Values from experiment

When Cu (commercial purity) is measured, the resistivity is 1.709 μΩ cm.

Researchers measured TiC (film, 293 K) and found that its resistivity is 85 μΩ cm.

When Ag (after 10% elongation at room temperature, 293 K) is measured, the resistivity is 1.59 μΩ cm.

Researchers measured Pa (body-centred tetragonal, 298 K) and found that its resistivity is 19.1 μΩ cm.

When Cu0.902Zn0.098 (293 K) is measured, the resistivity is 3.8 μΩ cm.

When Ce is measured, the resistivity is 81.3 μΩ cm.

When UN (fcc) is measured, the resistivity is 176 μΩ cm.

Researchers measured Cr (Im-3m, bcc, 473 K) and found that its resistivity is 20 μΩ cm.